Experimental results

## CdTe (direct, p-type, approximate, 80 K)
Measured results
band gap: 1.58 eV

## Hg5In2Te8 (sphalerite superlattice, 298 K)
Measured results
band gap: 0.7 eV

## WO3 (indirect, approximate)
Measured results
band gap: 2.7 eV

## AlP (F-43m, zincblende, indirect)
Measured results
band gap: 2.5 eV